Reported measurements

- Nb3Pt (Pm-3n, powder, A15, disordered by splat quenching from the melt, approximate): superconducting temperature (lab-measured) 6.6 K